AgCd2GaSe4 has a band gap of 1.7 eV. Cu3SbSe4 is a narrow-gap material with a band gap of 0.31 eV. The band gap in PbVO2(SeO3)F amounts to 2.69 eV. Tl2Ge2Se5 ($E_g$ = 2.0 eV) is a semiconductor.